Measured properties

formula	activation energy of diffusion (lab-measured) [kJ/mol]
PbO (litharge, nominally dry, for O)	95
Mg2SiO4 (forsterite, in Ar/H2O vapour, for O, 1423 to 1873 K)	328.4
Ba0.5Sr0.5Co0.8Fe0.2O3 (chemical diffusion coefficient, pO2 0.21 atm, oxygen-deficient, for O)	60.2
Fe0.8Pd0.2 (polycrystal, for Fe, 1373 to 1523 K)	271.7
Se (for Fe, 490 K)	37.5
Ni0.738Co0.262 (60Co tracer, for Co, 853 to 1253 K)	240.3
InAs (for Zn, 900 to 1200 K)	104
Al0.978Mg0.022 (chemical interdiffusion, for Mg, 668 to 808 K)	146
InP (for Ag, 800 to 1200 K)	57
BeO (for Be, 1763 to 2033 K)	267.5
Ag0.9544Sn0.0456 (polycrystal, for Ag, 973 to 1123 K)	166.2
Fe (Fm-3m, γ, fcc, for Pt)	296
Al (polycrystal, extrapolated to zero solute concentration, for Si, 753 to 893 K)	137
Fe0.85V0.15 (α, chemical interdiffusion, for V, 1223 to 1523 K)	219.8
Fe0.3Ni0.7 (polycrystal, chemical interdiffusion coefficient, for Ni, 1193 to 1573 K)	273.7
Au (for Cu, 973 to 1179 K)	170